Laboratory data

formula	elastic constant C12 (lab-measured) [GPa]
LiF (Fm-3m, rock salt)	43.36